Laboratory data

| compound | refractive index, lab-measured |
|---|---|
| GeO2 (hexagonal) | 1.71 |
| Li(N2H5)BeF4 (at 644 nm, along a, 298 K) | 1.3985 |